Values from experiment

Measurements on Si (acceptor, for In, 298 K) yield a defect level above the valence band of 0.154 eV.